Reported measurements

compound, source, isomer shift [mm/s]
"Cu2HgSnS4 (relative to BaSnO3 source, for Sn)", measured, 1.4
"FeOOH (β (akaganéite), centre shift vs Fe, octahedral Fe3+, 39% component, for Fe, 298 K)", measured, 0.39
"SnBr2 (relative to SnO2, for Sn)", measured, 3.92
"(NH4)2IrCl6 (relative to Ir metal, for Ir, 1.4 K)", measured, -0.99
"Fe2VAl (relative to 57Co-in-Rh source at room temperature; slowly cooled sample, for Fe, 300 K)", measured, -0.0648
"Fe5Ge3 (P63/mmc, B8_2, 2d site, relative to iron, for Fe, 520 K)", measured, 0.13
"Rh2MnGe (Fm-3m, L2_1 Heusler, relative to CaSnO3; 2 at% Sn substituted at Ge site, for Sn, 77 K)", measured, 1.43
"BaFe12O19 (P63/mmc, polycrystal, M-type hexaferrite (magnetoplumbite), 4f2 site, alpha-Fe calibration, for Fe, 298 K)", measured, 0.39
"K3SbCl6 (relative to SnO2 (or CaSnO3) source, source also at 80 K, for Sb, 80 K)", measured, -18.2
"IBr (against ZnTe, 129I scale, for I)", measured, 1.23
"Au (relative to 197Au in Pt source, for Au)", measured, -1.22
"Fe3B7O13Br (powder, boracite, paramagnetic, against Rh(57Co) source at 4.2 K, for Fe, 19 K)", measured, 1.028
"SrFeO2.93 (relative to copper, Fe4+, for Fe, 298 K)", measured, -0.22
"(Al0.96Fe0.03Mn0.01)2SiO5 (andalusite, relative to Fe; octahedral Fe3+, for Fe, 298 K)", measured, 0.34
"Fe2GeS4 (relative to stainless steel, second-order Doppler shift included, for Fe)", measured, 0.98
"Fe83P11C6 (amorphous, against pure iron, mean, as-quenched, for Fe, 298 K)", measured, 0.2